Experimental results

Au (4s, for Au) by measurement -> core-level binding energy 762.3 eV
CsI (3p1/2, for Cs) by measurement -> core-level binding energy 1067.5 eV
Y0.50Ca0.50MnO3 (1s, C 1s at 284.8 eV, for O) by measurement -> core-level binding energy 529.8 eV
Ca (2p3/2, relative to Fermi level, for Ca) by measurement -> core-level binding energy 346.4 eV
H3BO3 (1s, relative to Fermi level, for B) by measurement -> core-level binding energy 193.2 eV
MgCO3 (Mg 2p, for Mg) by measurement -> core-level binding energy 51.3 eV
Fe2(WO4)3 (4f7/2, for W) by measurement -> core-level binding energy 36.3 eV
SiO2 (amorphous, film, 1s, thin oxide layer on Si(100), for O) by measurement -> core-level binding energy 533.1 eV